Values from experiment

In the laboratory, NH4H2PO4 (approximate, 298 K) shows a piezoelectric coefficient d14 of 1.7 pC/N.

In the laboratory, SiO2 (quartz, 298 K) shows a piezoelectric coefficient d14 of -0.693 pC/N.

According to lab measurements, KH2PO4 (tetragonal, 293 K) has a piezoelectric coefficient d14 of 1.28 pC/N.

In the laboratory, SiO2 (α-quartz) shows a piezoelectric coefficient d14 of -0.727 pC/N.

According to lab measurements, RbH2AsO4 (tetragonal, 298 K) has a piezoelectric coefficient d14 of 9.9 pC/N.

According to lab measurements, Li2SO4(H2O) (monoclinic, point group 2) has a piezoelectric coefficient d14 of 0.7 pC/N.

According to lab measurements, NaClO3 (cubic) has a piezoelectric coefficient d14 of -1.74 pC/N.

In the laboratory, NaBrO3 (opposite sign convention or handedness) shows a piezoelectric coefficient d14 of 2.7 pC/N.

In the laboratory, InP (F-43m, zinc-blende, derived from measured e14 and c44, Fe-doped, 300 K) shows a piezoelectric coefficient d14 of -1.8 pC/N.

According to lab measurements, La3Ga5SiO14 (langasite) has a piezoelectric coefficient d14 of 5.3 pC/N.

According to lab measurements, NaClO3 (opposite axis orientation convention) has a piezoelectric coefficient d14 of -1.6 pC/N.

In the laboratory, CdTe (77 K) shows a piezoelectric coefficient d14 of 1.7 pC/N.